Laboratory data

compound & method & formation enthalpy [kJ/mol] \\
\hline
ScB2 (P6/mmm, AlB2 type) & experiment & -307 \\
Cu3TlS2 (298 K) & experiment & -159.2 \\
FeCO3 (R-3c, siderite, 298 K) & experiment & -741 \\
Mo2C (298 K) & experiment & -45.56 \\
Na11Hg52 (stoichiometry originally assigned as NaHg4, 298 K) & experiment & -1050 \\
TiCl2 (298 K) & experiment & -504.6 \\
Zn(OH)2 (orthorhombic) & experiment & -644 \\
Au5Sn (ζ′, hcp) & experiment & -34.8 \\